In2O3 (film, Sb-doped, spray deposited) | experimental | optical gap 3.9 eV
AlN (P63mc, film, wurtzite, c-oriented film, A/C exciton edge, not the smallest gap, optical absorption, 298 K) | experimental | optical gap 6.2 eV
(In0.83Ga0.17)2O3 (film) | experimental | optical gap 3.22 eV
TiO2 (I41/amd, film, anatase, indirect, doped with nominal 0.25 at.% Sm, Tauc plot) | experimental | optical gap 3.33 eV
ZnSe (film, cubic, layer in ZnSe/CdS bilayer, optical transmission) | experimental | optical gap 2.6 eV
NbO2F (Pm-3m, ReO3 type, diffuse reflectance) | experimental | optical gap 3.1 eV
GeBi2Te4 (R-3m, 298 K) | experimental | optical gap 0.23 eV
TlCl (indirect 1s exciton energy (zero-phonon), below the band gap by the exciton binding energy, wavelength-modulated absorption, 4.2 K) | experimental | optical gap 3.23 eV
GaInO3 (film, β-gallia structure, tin-doped, approximate) | experimental | optical gap 3.3 eV
GaAs (0 K) | experimental | optical gap 1.53 eV
CeO2 (O 2p to empty Ce 4f charge transfer, approximate) | experimental | optical gap 3.2 eV
Se (amorphous, optical absorption edge) | experimental | optical gap 2.1 eV
B6P (R-3m, 300 K) | experimental | optical gap 3.3 eV
Na0.76K0.04Ba0.2Nb0.8Ti0.2O3 (ceramic, UV-visible) | experimental | optical gap 3.39 eV
Te3Cl2 (allowed transition, optical absorption, 300 K) | experimental | optical gap 1.52 eV
Si (optical absorption edge, 300 K) | experimental | optical gap 1.09 eV
TeO2 (film, β, about 1.5 nm thick, printed from liquid Te-Se) | experimental | optical gap 3.7 eV
CdS (300 K) | experimental | optical gap 2.4 eV
Ag2In2GeSe6 (100 K) | experimental | optical gap 1.62 eV
ZnO (film, approximate, optical absorption edge) | experimental | optical gap 3.2 eV
Ge20Sb25S55 (amorphous, photon energy where absorption coefficient is 10^2 (cm-1 presumed), optical absorption edge, 296 K) | experimental | optical gap 1.43 eV
Ge18Te72In10 (film, transmission, 298 K) | experimental | optical gap 0.55 eV
B (beta-rhombohedral, steepest part of absorption edge, light normal to (10-11), optical absorption edge, 298 K) | experimental | optical gap 1.55 eV
Se (amorphous, film, optical absorption, 298 K) | experimental | optical gap 2.04 eV
Cu2O (film, approximate, sputtered film, optical absorption) | experimental | optical gap 2.0 eV
As2SeTe2 (amorphous, film) | experimental | optical gap 1.1 eV
Cu3BiS3 (film, orthorhombic, direct allowed, chemically deposited, annealed at 773 K, Tauc plot) | experimental | optical gap 1.47 eV
Bi2Te2Se (maximum of the Bi2Te3-Bi2Se3 alloy series) | experimental | optical gap 0.3 eV
La2O3 | experimental | optical gap 5.3 eV
In2O3 (film, direct, Zn-doped, 1 at.% Zn/In in solution, Tauc plot) | experimental | optical gap 3.51 eV
C (amorphous, film, sputtered amorphous carbon, 5% sp3) | experimental | optical gap 0.5 eV
SiC (P63mc, 6H, exciton energy gap, 300 K) | experimental | optical gap 2.98 eV